By experiment, one obtains for NaCl (750 K) a shear modulus of 11 GPa.